La5Si3 is metallic, so its band gap is 0 eV. For dicalcium silicide (Ca2Si), the band gap is around 0.9 eV.